Values from experiment

According to lab measurements, Al2O3 (R-3c, α (sapphire), approximate value) has a thermal conductivity of 30 W/(m K).
In the laboratory, Bi0.95Sb0.05 (lattice part, electronic part separated using magnetic field, along c, 80 K) shows a thermal conductivity of 2.1 W/(m K).
In the laboratory, Mo (99.9% purity, 373 K) shows a thermal conductivity of 138 W/(m K).
In the laboratory, Gd (300 K) shows a thermal conductivity of 10.9 W/(m K).